{"formula": "In2Te3 (298 K)", "source": "measured", "formation enthalpy [kcal/mol]": -46}
{"formula": "SiO2 (amorphous, 298 K)", "source": "measured", "formation enthalpy [kcal/mol]": -215}
{"formula": "Nd2O3 (hexagonal, 298.15 K)", "source": "measured", "formation enthalpy [kcal/mol]": -432}
{"formula": "CaCl2 (298 K)", "source": "measured", "formation enthalpy [kcal/mol]": -187}
{"formula": "MgS (298 K)", "source": "measured", "formation enthalpy [kcal/mol]": -84}
{"formula": "YC2 (298 K)", "source": "measured", "formation enthalpy [kcal/mol]": -27}
{"formula": "NH4SH", "source": "measured", "formation enthalpy [kcal/mol]": -39}
{"formula": "Ag2O", "source": "measured", "formation enthalpy [kcal/mol]": -7}